{"formula": "FeSbO4 (powder, butadiene, strong adsorption sites, for C4H6)", "source": "experimental", "heat of adsorption [kJ/mol]": 97.9}
{"formula": "Fe (initial heat of chemisorption, for H2)", "source": "experimental", "heat of adsorption [kJ/mol]": 142.3}
{"formula": "Cu2O ((100) face, low coverage, printed as activation energy, molecular non-activated adsorption, for CO)", "source": "experimental", "heat of adsorption [kJ/mol]": 70}
{"formula": "Zr (for CO, 298 K)", "source": "experimental", "heat of adsorption [kJ/mol]": 606.7}
{"formula": "Pd (polycrystal, zero coverage limit, for O2, 298 K)", "source": "experimental", "heat of adsorption [kJ/mol]": 294}
{"formula": "ZnO (desorption energy, coverage 0.0001, for H2, 95 to 196 K)", "source": "experimental", "heat of adsorption [kJ/mol]": 3.5}
{"formula": "Ni ((111) face, desorption activation energy, beta2 state, for H2)", "source": "experimental", "heat of adsorption [kJ/mol]": 96}
{"formula": "Ni (powder, initial heat, surface possibly not fully clean, for H2)", "source": "experimental", "heat of adsorption [kJ/mol]": 85}
{"formula": "Pd (film, polycrystalline evaporated film, low coverage, for CO)", "source": "experimental", "heat of adsorption [kJ/mol]": 167}
{"formula": "Mn (polycrystal, low coverage, for CO, 298 K)", "source": "experimental", "heat of adsorption [kJ/mol]": 326}
{"formula": "Mo (initial heat on filament, dissociative, per N2, for N2, 298 K)", "source": "experimental", "heat of adsorption [kJ/mol]": 259}
{"formula": "Ag ((111) face, molecular, initial, for H2)", "source": "experimental", "heat of adsorption [kJ/mol]": 2.6}